The valence and conduction bands of zinc nitride fluoride are separated by approximately 2.8 eV.

Another example is cadmium difluoride, with a band gap of around 8.0 eV.

PrSF possesses a band gap of 2.6 eV.

Nickelous fluoride (NiF₂) (E_g = 9.0 eV) is an insulator.